Measured properties

Task: give the experimental result for ZrSi0.66As0.34Te (tetragonal, calculated from X-ray cell).
Answer: density 6.484 g/cm³

Task: give the experimental result for NH4HCO3 (orthorhombic).
Answer: density 1.522 g/cm³